NiSe (R3m, millerite type) was studied experimentally, and its unit cell equals a = 10.007 Å, c = 3.333 Å.